Table 8. Band gap of some solids
Material	Eg (eV)
Sn3O4	2.9
AuSn2	0